Values from experiment

composition & method & refractive index \\
\hline
LiAlSi4O10 (at 589 nm, petalite, natural crystal, greatest principal value) & experiment & 1.5 \\
Cs6Te(MoO4)6(H2O)7 (at 589 nm, least principal value) & experiment & 1.7 \\
YOF (at 589 nm, tetragonal, middle principal value) & experiment & 1.7 \\
KHSO4 (anisotropic crystal) & experiment & 1.5 \\
BaTiO3 (at 589 nm, described as isotropic) & experiment & 2.4 \\
Zn(H2O)(HOAsO3) (at 589 nm, koritnigite, middle principal value) & experiment & 1.7 \\
Al2O3 (at 4000 nm, sapphire, in the basal plane) & experiment & 1.7 \\
SiO2 (amorphous, film, deposited from SiCl2H2 + N2O at 900 C, contains Cl) & experiment & 1.5 \\
(NH4)2Cd(SO4)2(H2O)6 (at 589 nm, least principal value) & experiment & 1.5 \\
LiB3O5 (at 632.8 nm, least principal value) & experiment & 1.6 \\
NiSeO3(H2O)2 (P21/c, at 589 nm, ahlfeldite, middle principal value) & experiment & 1.7 \\
MgF2 (P42/mnm, rutile) & experiment & 1.4 \\
Y2(SO4)3(H2O)8 (at 589 nm, monoclinic, least principal value) & experiment & 1.5 \\
SrCO3 (at 589 nm, strontianite, natural, 1.75 wt% BaO, 0.8 wt% CaO, greatest principal value) & experiment & 1.7 \\
HfSi2 (film, at 13776 nm, polycrystalline film) & experiment & 8.1 \\
KFe(SO4)2(H2O)12 (at 431 nm, alum, 280 to 284 K) & experiment & 1.5 \\
K0.95Li0.05Ta0.48Nb0.52O3 (at 633 nm, tetragonal perovskite, poled along [001], in the basal plane, 298 K) & experiment & 2.3 \\
NaCa2Mg4Al3Si6O22(OH)2 (C2/m, at 589 nm, pargasite, greatest principal value) & experiment & 1.6 \\
Ca2Nb2O7 (at 632.8 nm, monoclinic, middle principal value) & experiment & 2.2 \\
Y2O3 (film, cubic, Tb or Eu doped, spray-deposited film) & experiment & 1.8 \\
MnSO4(H2O)5 (P-1, at 589 nm, jokokuite, middle principal value) & experiment & 1.5 \\
CaFe3O(Si2O7)(OH) (at 589 nm, ilvaite, natural mineral, reported values vary, greatest principal value) & experiment & 1.9 \\
Ge (at 10000 nm) & experiment & 4 \\
KGaSiO4 (at 589 nm, middle principal value) & experiment & 1.6 \\